Band gap
- LiGaTe2: 2.31 eV
- GaFeO3: 2.7 eV
- Nb5Ga3: 0 eV
- CuGa3Se5: 1.82 eV